Measured properties

## Ge (for Fe, 1073 K)
Measured results
diffusion coefficient: 6e-07 cm²/s

## Fe (0-1.2 at% W, for W, 1603 K)
Measured results
diffusion coefficient: 2.4e-09 cm²/s